Re | lab-measured | melting point 3182 °C
Os (hcp) | lab-measured | melting point 3045 °C
S3N2O2 | lab-measured | melting point 100.8 °C
KSb | lab-measured | melting point 605 °C
Sr2Sb (incongruent) | lab-measured | melting point 840 °C
Na2CrO4 | lab-measured | melting point 790 °C
K4MnCl6 (incongruent) | lab-measured | melting point 444 °C
EuSi2 (β) | lab-measured | melting point 1500 °C